Values from experiment

When Li1.27Cr0.2Mn0.53O2 (R-3m, powder, layered hexagonal, 2p3/2, Mn4+, for Mn) is measured, the core-level binding energy is 642.1 eV.